Laboratory data

Experiments find that Ta (above 273 K, H/Ta = 0.056, for H) has a diffusion prefactor D0 of 0.00044 cm²/s.
Experiments find that Pu (Im-3m, ε, for Pu, 765 to 886 K) has a diffusion prefactor D0 of 0.0045 cm²/s.
Experiment gives Be98.32Ni1.68 (polycrystal, for Ni, 1173 to 1373 K) a diffusion prefactor D0 of 0.41 cm²/s.
Experiments find that Co0.89Ni0.11 (polycrystal, ferromagnetic region, for Ni, 1137 to 1321 K) has a diffusion prefactor D0 of 0.46 cm²/s.
Experiments find that Ti (polycrystal, β, low-energy term of two-exponential fit, for Ti, 1171 to 1813 K) has a diffusion prefactor D0 of 0.000358 cm²/s.
Experiment gives Mg2SiO4 (olivine, O3 site, for O, 1745 to 2007 K) a diffusion prefactor D0 of 0.029 cm²/s.
Experiments find that Ni (polycrystal, for Ce, 973 to 1370 K) has a diffusion prefactor D0 of 0.66 cm²/s.
Experiment gives LiF (for Li, 923 to 1073 K) a diffusion prefactor D0 of 9 cm²/s.
Experiments find that Fe0.98Cr0.02 (polycrystal, for Cr, 1073 to 1673 K) has a diffusion prefactor D0 of 3.21 cm²/s.
Experiments find that Si (for As) has a diffusion prefactor D0 of 0.38 cm²/s.
Experiment gives ZrSiO4 (I41/amd, zircon, 3He, implanted, for He, in the basal plane) a diffusion prefactor D0 of 0.0023 cm²/s.
Experiment gives Fe0.6Ni0.4 (polycrystal, chemical interdiffusion coefficient, for Ni, 1193 to 1573 K) a diffusion prefactor D0 of 0.109 cm²/s.
Experiment gives RbI (intermediate-temperature region, for Kr, 454 to 610 K) a diffusion prefactor D0 of 1300000 cm²/s.
Experiments find that Se (amorphous, for Fe) has a diffusion prefactor D0 of 1.1e-05 cm²/s.
Experiment gives Ti (polycrystal, β, higher-energy term of two, for Mo, 1173 to 1873 K) a diffusion prefactor D0 of 20 cm²/s.
Experiment gives Au (fcc, for Au) a diffusion prefactor D0 of 0.15 cm²/s.
Experiment gives Ag (for O, 685 to 1135 K) a diffusion prefactor D0 of 0.0037 cm²/s.
Experiment gives Si (intrinsic, inert ambient, for B) a diffusion prefactor D0 of 24 cm²/s.
Experiments find that ZnTe (self-diffusion, Al-doped 2e19 cm-3, for Zn) has a diffusion prefactor D0 of 0.0116 cm²/s.
Experiments find that Zn (for Zn, in the basal plane, 473 to 688 K) has a diffusion prefactor D0 of 0.39 cm²/s.
Experiments find that GaAs (interstitial, for Cu, 673 K) has a diffusion prefactor D0 of 0.03 cm²/s.
Experiment gives Sn (tetragonal, for Sn) a diffusion prefactor D0 of 9 cm²/s.
Experiment gives Si (intrinsic, tracer self-diffusion, for Si, 1128 to 1448 K) a diffusion prefactor D0 of 154 cm²/s.
Experiments find that Ti0.907Cr0.093 (Im-3m, bcc, 10 wt% Cr, for Cr, 1199 to 1450 K) has a diffusion prefactor D0 of 0.02 cm²/s.
Experiments find that Li (first of two exponential terms, 6Li tracer, for Li, 220 to 454 K) has a diffusion prefactor D0 of 0.19 cm²/s.
Experiments find that Zr (polycrystal, β, for C, 1143 to 1523 K) has a diffusion prefactor D0 of 0.089 cm²/s.
Experiment gives Zr (polycrystal, for Zr, 923 to 1100 K) a diffusion prefactor D0 of 0.059 cm²/s.
Experiment gives Si (low dopant concentration, for In) a diffusion prefactor D0 of 16.5 cm²/s.
Experiments find that Fe (γ, fcc, for C) has a diffusion prefactor D0 of 0.67 cm²/s.
Experiment gives Fe3Al (Im-3m, A2, approximate composition, for Ni) a diffusion prefactor D0 of 4.7 cm²/s.
Experiments find that Ni0.87Cr0.13 (for Cr, 1223 to 1473 K) has a diffusion prefactor D0 of 0.037 cm²/s.
Experiments find that V (Im-3m, bcc, dilute concentration, for H) has a diffusion prefactor D0 of 0.00031 cm²/s.